Measured properties

Al2O3 (alumina substrate material) | measured | thermal conductivity 0.25 W/(cm K)
Y3Fe5O12 (specimen cross-section 2.31 mm2, along [321], 1.45 K) | measured | thermal conductivity 0.0056 W/(cm K)
SiC (F-43m, 3C, 298 K) | measured | thermal conductivity 5 W/(cm K)
AgBr (cast rod, 683.2 K) | measured | thermal conductivity 0.0061 W/(cm K)
Ba (provisional value, 273.2 K) | measured | thermal conductivity 0.18 W/(cm K)
GaN (film, 1e+18 carriers per cm³, n-type, HVPE film on sapphire (0001), 300 K) | measured | thermal conductivity 1.4 W/(cm K)
NbC (ceramic, hot-pressed, density 7.62 g/cm3, 1209.3 K) | measured | thermal conductivity 0.28 W/(cm K)
SiC (3C) | measured | thermal conductivity 4.5 W/(cm K)
GaP0.5As0.5 (polycrystal, Te-, Se- or Si-doped, n = 2-4e18 cm-3, 273 K) | measured | thermal conductivity 0.14 W/(cm K)
Al (purity at least 99.9%, 300 K) | measured | thermal conductivity 2.4 W/(cm K)
MgO (ceramic, 99.5% pure, 98% dense, recommended values, 2000 K) | measured | thermal conductivity 0.085 W/(cm K)
Al2O3 (ceramic, 99% pure, density 3.8 g/cm3, 293 K) | measured | thermal conductivity 0.3 W/(cm K)
Cu (purity at least 99.9%, 1000 K) | measured | thermal conductivity 3.6 W/(cm K)
Ge (high purity, after heating to melting point, 1210 K) | measured | thermal conductivity 0.17 W/(cm K)
SiO2 (amorphous, film, thermal oxide, 300 K) | measured | thermal conductivity 0.013 W/(cm K)
Al2O3 (polycrystal, 2000 K) | measured | thermal conductivity 0.06 W/(cm K)
Cu (purity at least 99.9%, 3 K) | measured | thermal conductivity 86 W/(cm K)
Fe (973 K) | measured | thermal conductivity 0.34 W/(cm K)
C (film, diamond, high-quality CVD film, approximate) | measured | thermal conductivity 20 W/(cm K)
GaSb (298 K) | measured | thermal conductivity 0.39 W/(cm K)
Ca0.19Ba0.81TiO3 (sample density 5.28 g/cm3, 353.2 K) | measured | thermal conductivity 0.033 W/(cm K)
SiC (P63mc, 6H, N-doped, 8e15 cm-3, in the basal plane, 300 K) | measured | thermal conductivity 3.6 W/(cm K)
AlSb (cubic, 300 K) | measured | thermal conductivity 0.57 W/(cm K)
GaAs (undoped or lightly doped, 298 K) | measured | thermal conductivity 0.45 W/(cm K)
Al2O3 (as-received Verneuil crystal, about 0.01% impurities, peak value, 34 K) | measured | thermal conductivity 68 W/(cm K)
Cr2O3 (hexagonal, 298 K) | measured | thermal conductivity 0.3 W/(cm K)
GaAs (n-type) | measured | thermal conductivity 0.45 W/(cm K)
CaO (ceramic, 91% dense (8.75% porosity), 1073.2 K) | measured | thermal conductivity 0.073 W/(cm K)
BeO (alpha, 1000 K) | measured | thermal conductivity 0.47 W/(cm K)
Ge (p-type, about 1e14 cm-3 acceptors, 10 K) | measured | thermal conductivity 18 W/(cm K)
Yb (298 K) | measured | thermal conductivity 0.39 W/(cm K)
Al2O3 (specimen density and purity not shown, 1473.2 K) | measured | thermal conductivity 0.053 W/(cm K)